Reported measurements

Cu2O (Pn-3m, at 589 nm, cuprite) was studied experimentally, and its refractive index equals 2.84.
As measured, Lu3Al5O12 (at 589 nm) is found to have a refractive index of 1.8423.
GaAs (at 1058.2 nm) was studied experimentally, and its refractive index equals 3.479.
Hg2Cl2 (at 671 nm, tetragonal, along c) was studied experimentally, and its refractive index equals 2.6006.
Ca3Al7(SiO4)3(PO4)4(OH)3(H2O)16.5 (at 589 nm, perhamite) was studied experimentally, and its refractive index equals 1.564.
MnAl2Si2O6(OH)4 (Ccce, at 589 nm, carpholite, middle principal value) was studied experimentally, and its refractive index equals 1.629.
As measured, AgGaS2 (long-wavelength electronic limit n_inf, extrapolated, along c) is found to have a refractive index of 2.355.
CaMgSi2O6 (C2/c, at 589 nm, diopside, natural, near-ideal composition, middle principal value) was studied experimentally, and its refractive index equals 1.673.
As measured, KNbO3 (at 1064 nm, principal axis x = c, greatest principal value) is found to have a refractive index of 2.2574.
As measured, Al2(PO4)(VO4)(H2O)8 (P2/m, at 589 nm, schoderite, middle principal value) is found to have a refractive index of 1.548.
AlN (ceramic, at 1.763e+06 nm, at 170 GHz, commercial ceramic) was studied experimentally, and its refractive index equals 2.91.
FePO4(H2O)2 (at 589 nm, strengite, orthorhombic, middle principal value) was studied experimentally, and its refractive index equals 1.708.
As measured, AgI (at 589 nm, α (hexagonal, iodyrite), in the basal plane) is found to have a refractive index of 2.21.
Zn2AsO4(OH) (at 589 nm, adamite, middle principal value) was studied experimentally, and its refractive index equals 1.742.
As measured, SiC (P63mc, 4H, 298 K) is found to have a refractive index of 2.7.
As measured, Ca2Pb3(AsO4)3Cl (P63/m, at 589 nm, hedyphane, natural Sr-bearing sample, in the basal plane) is found to have a refractive index of 2.03.